Experimental results

SiC (P63mc, 6H, with Hf) | experimental | Schottky barrier for electrons 0.97 eV
GaAs (film, 1e+16 carriers per cm³, MOCVD-grown GaAs, metal deposited in UHV, with Al) | experimental | Schottky barrier for electrons 0.77 eV
GaN (transferred CVD graphene contact, zero bias, with C) | experimental | Schottky barrier for electrons 0.73 eV
Ge (n-type, highest reported value, with Os, 300 K) | experimental | Schottky barrier for electrons 0.4 eV